| composition | Vickers hardness [kgf/mm²], measured |
|---|---|
| Zn (polycrystal, annealed) | 50 |